By experiment, one obtains for URe2 (P63/mmc, MgZn2 type, high-temperature form) a unit cell of a = 5.433 Å, c = 8.561 Å.
Measurements on Li5TiP3 (cubic) yield a unit cell of a = 5.97 Å.
By experiment, one obtains for ReN0.43 (rocksalt-based) a unit cell of a = 3.92 Å.
By experiment, one obtains for EuGaO3 (orthorhombic perovskite-like) a unit cell of a = 5.351 Å, b = 5.528 Å, c = 7.628 Å.